{"formula": "SiC (P63mc, (0001) face, 4H, n-type, contact annealed at 500 C, with Ti0.58W0.42)", "source": "experimental", "Schottky barrier for electrons [eV]": 1.18}
{"formula": "GaAs (thick diode, with Cr)", "source": "experimental", "Schottky barrier for electrons [eV]": 0.77}
{"formula": "Si (n-type, effective barrier, annealed at 450 C, with Al)", "source": "experimental", "Schottky barrier for electrons [eV]": 0.71}
{"formula": "Si ((111) face, n-type, cleaved surface, with Ni)", "source": "experimental", "Schottky barrier for electrons [eV]": 0.7}
{"formula": "SiC (P63mc, (0001) face, 4H, with Ta)", "source": "experimental", "Schottky barrier for electrons [eV]": 1.1}
{"formula": "Si (n-type, highest reported value, with WSi2)", "source": "experimental", "Schottky barrier for electrons [eV]": 0.86}
{"formula": "GaP (n-type; average where reported values spread, with Pt, 300 K)", "source": "experimental", "Schottky barrier for electrons [eV]": 1.45}
{"formula": "CdS (n-type; average where reported values spread, with Cu, 300 K)", "source": "experimental", "Schottky barrier for electrons [eV]": 0.5}
{"formula": "GaAs (n-type, with Au)", "source": "experimental", "Schottky barrier for electrons [eV]": 0.9}
{"formula": "Si (n-type, low doping, with MoSi2)", "source": "experimental", "Schottky barrier for electrons [eV]": 0.55}
{"formula": "GaAs (n-type, chemically etched surface, with Mo, 300 K)", "source": "experimental", "Schottky barrier for electrons [eV]": 0.9}
{"formula": "Si ((111) face, laterally homogeneous, image-force corrected, with CrSi2)", "source": "experimental", "Schottky barrier for electrons [eV]": 0.69}
{"formula": "Si ((111) face, effective zero-bias barrier, unreconstructed (1x1) interface, ideality factor 1.08, with Ag, 298 K)", "source": "experimental", "Schottky barrier for electrons [eV]": 0.74}
{"formula": "Si (n-type, polycrystalline contact, (111) and (100) faces, with Sb, 100 to 200 K)", "source": "experimental", "Schottky barrier for electrons [eV]": 0.3}
{"formula": "InP ((110) face, in situ cleaved, n-type, with Ni)", "source": "experimental", "Schottky barrier for electrons [eV]": 0.47}
{"formula": "GaAs ((100) face, n-type, 21 A Se interlayer, with Al)", "source": "experimental", "Schottky barrier for electrons [eV]": 0.48}
{"formula": "GaAs (n-type, with PtAs2, 300 K)", "source": "experimental", "Schottky barrier for electrons [eV]": 0.88}
{"formula": "GaAs (film, 1e+16 carriers per cm³, MOCVD-grown GaAs, metal deposited in UHV, with Yb)", "source": "experimental", "Schottky barrier for electrons [eV]": 0.67}
{"formula": "GaAs ((110) face, n-type, cleaved in situ, with Au)", "source": "experimental", "Schottky barrier for electrons [eV]": 0.92}
{"formula": "CdSe (with Cu, 300 K)", "source": "experimental", "Schottky barrier for electrons [eV]": 0.33}
{"formula": "Al2O3 (amorphous, film, ALD film on (100) Si, not crystallized, with Al)", "source": "experimental", "Schottky barrier for electrons [eV]": 2.9}
{"formula": "Si ((111) face, type-B epitaxial interface, thick (700-1000 A) silicide, flat-band, with NiSi2)", "source": "experimental", "Schottky barrier for electrons [eV]": 0.79}
{"formula": "InP ((110) face, n-type, clean UHV-cleaved surface, with Au)", "source": "experimental", "Schottky barrier for electrons [eV]": 0.5}
{"formula": "Si ((111) face, zero-bias barrier, vacuum-cleaved surface, with Pb)", "source": "experimental", "Schottky barrier for electrons [eV]": 0.61}
{"formula": "Si ((111) face, (7x7) interface, laterally homogeneous, with Al)", "source": "experimental", "Schottky barrier for electrons [eV]": 0.69}
{"formula": "CdS (with Au)", "source": "experimental", "Schottky barrier for electrons [eV]": 0.77}
{"formula": "GaAs (n-type, NH4OH:H2O cleaned, contact annealed at 350 C, with Au)", "source": "experimental", "Schottky barrier for electrons [eV]": 0.77}
{"formula": "CdTe (n-type, highest reported value, with Pt, 300 K)", "source": "experimental", "Schottky barrier for electrons [eV]": 0.89}
{"formula": "ZnO (film, epitaxial MBE film on sapphire, with Ru)", "source": "experimental", "Schottky barrier for electrons [eV]": 0.76}
{"formula": "CdS (n-type, with Ag, 300 K)", "source": "experimental", "Schottky barrier for electrons [eV]": 0.56}
{"formula": "Ge (n-type, no interlayer, with Ti)", "source": "experimental", "Schottky barrier for electrons [eV]": 0.53}
{"formula": "GaAs (n-type, chemically etched, unannealed, hydrogenated in 0.5 atm H2, with Pd, 298 K)", "source": "experimental", "Schottky barrier for electrons [eV]": 0.79}